[measured] Mg (140 K): Young's modulus = 48 GPa
[measured] C (amorphous, film, diamond-like carbon, sputtered at room temperature, 400 W, on Al): Young's modulus = 68 GPa
[measured] Mg (dynamic, 99.80% purity, 293 K): Young's modulus = 45 GPa
[measured] Si3N4 (ceramic, sintered reaction-bonded, average of commercial grades): Young's modulus = 297 GPa
[measured] Ag (maximum over crystal directions): Young's modulus = 115 GPa
[measured] SiC (mirror material, density 3.05 g/cm3 (not fully dense)): Young's modulus = 390 GPa
[measured] Cu (whisker, along its axis, 293 K): Young's modulus = 120 GPa
[measured] B4C (rhombohedral, 293 K): Young's modulus = 450 GPa
[measured] TaC0.994 (polycrystal, hot-pressed, adjusted to zero porosity, 298 K): Young's modulus = 538 GPa
[measured] AlN (ceramic, 170 W/m/K grade substrate): Young's modulus = 320 GPa
[measured] SrZrO3 (ceramic): Young's modulus = 170 GPa
[measured] GaAs (derived from single-crystal elastic constants, along [100]): Young's modulus = 85 GPa
[measured] Mg (polycrystal): Young's modulus = 43 GPa
[measured] Fe0.9862W0.0138 (minor C, Si, Mn, 0.27% Ni impurities, 298 K): Young's modulus = 217 GPa
[measured] C (diamond): Young's modulus = 1140 GPa
[measured] SiO2 (amorphous, approximate, silica glass): Young's modulus = 73 GPa
[measured] SiC (filament): Young's modulus = 560 GPa
[measured] Cr3C2 (297 K): Young's modulus = 386 GPa
[measured] Bi: Young's modulus = 32 GPa
[measured] Gd3Ga5O12 (undoped): Young's modulus = 225 GPa
[measured] Cu0.854Zn0.146 (15 wt% Zn): Young's modulus = 122 GPa
[measured] Al3O3N (spinel, 298 K): Young's modulus = 330 GPa
[measured] Mg (polycrystal, 298 K): Young's modulus = 44 GPa
[measured] Fe77.5P12.5C10 (amorphous, melt-spun wire, 100-160 um diameter): Young's modulus = 98 GPa
[measured] Al6Si2O13 (ceramic, mullite, sample density 2.77 g/cm3, not fully dense, 673 K): Young's modulus = 130 GPa
[measured] W: Young's modulus = 379 GPa
[measured] Mo: Young's modulus = 347 GPa
[measured] SiC (ceramic, indicative value, varies with processing and porosity): Young's modulus = 410 GPa
[measured] Cu (fcc): Young's modulus = 130 GPa
[measured] Ni: Young's modulus = 200 GPa
[measured] B6O (ceramic, with <1% B2O3, extrapolated to zero porosity, 298 K): Young's modulus = 459 GPa
[measured] SiC (ceramic, hot-pressed, 293 K): Young's modulus = 450 GPa